Task: give the experimental result for Co2FeGe (Heusler).
Answer: unit cell a = 5.738 Å

Q: What unit cell has been measured for Sc2Ge2O7 (L3 type, monoclinic)?
A: a = 6.55 Å, b = 8.69 Å, c = 4.9 Å.

Task: give the experimental result for Na3NbO4 (cubic, disordered cations).
Answer: unit cell a = 4.606 Å

Q: What unit cell has been measured for CoV2O4 (Fd-3m, spinel)?
A: a = 8.396 Å.

Task: give the experimental result for Mo4Ru2Se8.
Answer: unit cell a = 9.69 Å, c = 10.82 Å

Q: What unit cell has been measured for FeOOH (akaganeite (β), α-MnO2 type)?
A: a = 10.48 Å, c = 3.06 Å.

Q: What unit cell has been measured for Ge2SbTe4 (Fm-3m, film, NaCl type, metastable)?
A: a = 5.969 Å.

Q: What unit cell has been measured for Li4Ti5O12 (Fd-3m, spinel)?
A: a = 8.356 Å.

Q: What unit cell has been measured for BaTiO3 (tetragonal, just above the 4 C transition, 277 K)?
A: c = 4.036 Å.

Task: give the experimental result for Mn9Al2Si8O24(OH)8 (akatoreite, natural mineral, Akatore Creek).
Answer: unit cell a = 8.337 Å, b = 10.367 Å, c = 7.629 Å

Q: What unit cell has been measured for Ni3C (hexagonal)?
A: a = 2.651 Å, c = 4.349 Å.

Task: give the experimental result for LaH2 (Fm-3m, fluorite).
Answer: unit cell a = 5.663 Å

Task: give the experimental result for La5.99Ce0.01Ca4(SiO4)6F2 (P63/m, powder, fluorapatite structure).
Answer: unit cell a = 9.771 Å, c = 7.235 Å

Task: give the experimental result for CoSe2 (marcasite type, axes set with a shortest).
Answer: unit cell a = 3.6 Å, b = 4.84 Å

Task: give the experimental result for (LaS)1.20CrS2 (misfit layer, LaS layer subcell).
Answer: unit cell b = 5.75 Å

Task: give the experimental result for U (α, 123 K).
Answer: unit cell a = 2.841 Å, c = 4.939 Å

Q: What unit cell has been measured for BaKV2(PO4)3 (powder, langbeinite)?
A: a = 9.873 Å.

Task: give the experimental result for AlPO4(H2O)2 (variscite).
Answer: unit cell a = 9.822 Å, b = 9.63 Å, c = 8.561 Å

Q: What unit cell has been measured for Ce2S3 (I-43d, γ, Th3P4 type)?
A: a = 8.618 Å.

Q: What unit cell has been measured for Co2SiO4 (olivine, Pbnm setting, 298 K)?
A: a = 4.782 Å, b = 10.301 Å, c = 6.003 Å.

Task: give the experimental result for ThPtIn (P-62m, Fe2P type, along c).
Answer: unit cell c = 4.166 Å

Task: give the experimental result for Cu2SnFe.
Answer: unit cell a = 2.73 Å, c = 4.34 Å

Task: give the experimental result for Ho0.5Nd0.5Al2.
Answer: unit cell a = 7.9 Å

Task: give the experimental result for Li0.50NbO2 (powder, hexagonal).
Answer: unit cell a = 2.919 Å, c = 10.453 Å

Task: give the experimental result for La11Ni4Ge6 (La11Ni4Ge6 type).
Answer: unit cell a = 18.637 Å, b = 4.384 Å

Q: What unit cell has been measured for Sm (hexagonal)?
A: a = 3.62 Å.

Task: give the experimental result for Ce (alpha, fcc, 77 K).
Answer: unit cell a = 4.85 Å

Task: give the experimental result for BaO2(H2O2)2 (β).
Answer: unit cell a = 8.18 Å, b = 9.03 Å, c = 6.35 Å

Q: What unit cell has been measured for B13C2?
A: a = 5.67 Å, c = 12.19 Å.

Task: give the experimental result for Si (cubic (FCC lattice)).
Answer: unit cell a = 5.431 Å

Q: What unit cell has been measured for Th3N4 (powder, hexagonal)?
A: a = 3.871 Å, c = 27.385 Å.

Q: What unit cell has been measured for BaNi2(VO4)2 (R-3)?
A: c = 22.3 Å.